Laboratory data

compound, source, activation energy of diffusion [eV]
"Ta (Im-3m, bcc, for O)", lab-measured, 1.1
"Ti48.5Al51.5 (P4/mmm, L1_0, for Ti)", lab-measured, 3
"Si (for In, 1378 to 1633 K)", lab-measured, 3.9
"Si (indirect, from gold diffusion, for Si)", lab-measured, 4.9